Values from experiment

Measurements on MoV yield a unit cell of a = 3.09 Å. Measurements on Pb(Zr0.49Ti0.51)0.94Mn0.021Sb0.016Dy0.010W0.013O3 (P4mm, ceramic, tetragonal perovskite, 298 K) yield a unit cell of a = 4.04 Å, c = 4.12 Å. By experiment, one obtains for Ge (γ, tP12, metastable, decompressed from β-Ge) a unit cell of a = 5.93 Å, c = 6.98 Å. Measurements on MnCr2S4 (Fd-3m, spinel) yield a unit cell of a = 10.06 Å. By experiment, one obtains for Co0.5Fe0.5Rh2S4 (spinel) a unit cell of a = 9.85 Å. Measurements on Cu5Si (γ, β-Mn type) yield a unit cell of a = 6.21 Å. Measurements on MoC0.5B0.5 (orthorhombic) yield a unit cell of a = 3.09 Å, b = 17.35 Å, c = 3.05 Å. Measurements on Co64V15Si21 (I4/mmm, polycrystal, D0_22, 298 K) yield a unit cell of a = 3.69 Å, c = 6.58 Å. By experiment, one obtains for NpPd2Sn a unit cell of a = 10 Å, b = 4.54 Å, c = 6.96 Å. Measurements on HgGaTe2 (tetragonal) yield a unit cell of a = 11.85 Å, c = 6.84 Å. Measurements on Eu3Ti0.85SiS7 (hexagonal) yield a unit cell of a = 10.22 Å, c = 5.99 Å. Measurements on CuMn0.94Al0.06O2 (powder, crednerite) yield a unit cell of a = 5.54 Å. Measurements on ZnIn2S4 (In2ZnS4 type, rhombohedral (hR7)) yield a unit cell of a = 3.85 Å, c = 37.1 Å. By experiment, one obtains for Mg2Ca (P63/mmc, hexagonal) a unit cell of a = 6.22 Å, c = 10.18 Å. By experiment, one obtains for Ga2MgO4 (Fd-3m, spinel) a unit cell of a = 8.29 Å. Measurements on NdNiO3 (orthorhombic, Pbnm setting) yield a unit cell of a = 5.39 Å, b = 5.38 Å, c = 7.61 Å. By experiment, one obtains for Se (hexagonal (hP3)) a unit cell of a = 4.37 Å, c = 4.96 Å. Measurements on GaAs (stoichiometric, undoped, not facet-grown, 298 K) yield a unit cell of a = 5.65 Å. By experiment, one obtains for DyBa2Cu3O7 (orthorhombic 123) a unit cell of b = 3.89 Å. By experiment, one obtains for MnCO3 (R-3c, rhodochrosite) a unit cell of a = 4.77 Å, c = 15.64 Å. By experiment, one obtains for Er10Ni9In20 (Ho10Ni9In20 type) a unit cell of a = 13.25 Å, c = 9.07 Å. Measurements on Tl(VO2)(HPO4) yield a unit cell of a = 9.26 Å, b = 17.52 Å, c = 6.81 Å. Measurements on ScMgAlO4 yield a unit cell of a = 3.24 Å, c = 25.11 Å. Measurements on KAl2(Si3AlO10)(OH)2 (muscovite, 298 K) yield a unit cell of a = 5.19 Å, b = 9.01 Å, c = 20.07 Å.